Experimental results

formula & method & Young's modulus [GPa] \\
\hline
Si3N4 (reinforcement fibre or whisker) & experiment & 380 \\
Pt0.826Rh0.174 (10% Rh, taken as weight percent) & experiment & 195 \\
Ag (drawn) & experiment & 78 \\
Yb2O3 (polycrystal, zero porosity, 293 K) & experiment & 188 \\
TiO2 (ceramic, tetragonal, polycrystal average computed from measured single-crystal data, 293 K) & experiment & 287 \\
Au (polycrystal, drawn) & experiment & 80 \\
VC (polycrystal, 298 K) & experiment & 383 \\
Ge (along [100], 298 K) & experiment & 102 \\
Si3N4 (ceramic, density 3.2 g/cm3) & experiment & 303 \\
Si3N4 (amorphous, film, LPCVD at 850 °C, as deposited) & experiment & 260 \\
Be (P63/mmc, polycrystal, hcp, hot-pressed powder) & experiment & 303 \\
Pb (fcc) & experiment & 16 \\